CrAs is a metal, with no band gap. PtAs2 is a semiconductor with a band gap of 0.5 eV. As3Pd5 has a band gap of 0 eV. It is a metal. The band gap in IrAs2 amounts to about 1.0 eV.